[experimental] NaKPt(CN)4(H2O)3 (at 589 nm, middle principal value): refractive index = 1.61
[experimental] CaTiSiO5 (C2/c, at 589 nm, sphene (titanite), greatest principal value): refractive index = 2.034
[experimental] (NH4)2SO4 (Pnma, at 671 nm, mascagnite, Li line, least principal value): refractive index = 1.5177
[experimental] GdCl3(H2O)6 (at 589 nm, greatest principal value): refractive index = 1.575
[experimental] Mg1.25Mn0.75ZnSiO4(OH)2 (Cmce, at 589 nm, gerstmannite, least principal value): refractive index = 1.665
[experimental] RbF (at 589 nm, 298 K): refractive index = 1.396
[experimental] Na3AsO4(H2O)12 (at 671 nm, along c): refractive index = 1.463
[experimental] MgSiF6(H2O)6 (at 656 nm, in the basal plane): refractive index = 1.3427
[experimental] SiO2 (at 1541.4 nm, quartz, in the basal plane, 293 K): refractive index = 1.5278
[experimental] Ca2P2O7: refractive index = 1.6
[experimental] TlAl(SeO4)2(H2O)12 (at 589 nm): refractive index = 1.522
[experimental] MnSO4(H2O) (at 589 nm, szmikite, middle principal value): refractive index = 1.62